Laboratory data

Measurements on Pb5SO8 yield a density of 8.15 g/cm³. By experiment, one obtains for As (grey arsenic, 293 K) a density of 5.78 g/cm³. Measurements on Be3Al2Si6O18 (beryl (emerald), natural emerald from Mozambique, with impurities) yield a density of 2.73 g/cm³. By experiment, one obtains for Mn3O4 (I41/amd, tetragonal) a density of 4.8 g/cm³. Measurements on CuHgSeCl (orthorhombic, X-ray density from lattice parameters) yield a density of 6.67 g/cm³. Measurements on GaF3 (rhombohedral) yield a density of 4.47 g/cm³. Measurements on KMnCl3(H2O)2 (P-1, 293 K) yield a density of 2.2 g/cm³. By experiment, one obtains for CaF2 (fluorite, given as specific gravity) a density of 3.18 g/cm³. Measurements on Pb5.4Sb3.6S11 (falkmanite) yield a density of 6.25 g/cm³. Measurements on TlI yield a density of 7.056 g/cm³. By experiment, one obtains for ZnAl2O4 (gahnite) a density of 4.607 g/cm³. Measurements on HIO3 yield a density of 4.65 g/cm³.